Experimental results

- Ca5(PO4)3(OH) (hydroxyapatite, X-ray density, synthetic): density (measured) 3.2 g/cm³
- KPrSiSe4 (monoclinic, calculated from X-ray cell): density (measured) 4.4 g/cm³
- KLi2BO3 (Pnma, calculated from the measured cell): density (measured) 2.2 g/cm³
- Au0.9Pt0.1: density (measured) 20 g/cm³
- NiSO4(H2O)6 (α, tetragonal): density (measured) 2.1 g/cm³
- BaAl2Si2O8 (C2/c, celsian, 298 K): density (measured) 3.4 g/cm³
- DyS2: density (measured) 6.5 g/cm³
- CaBr2 (C35): density (measured) 3.4 g/cm³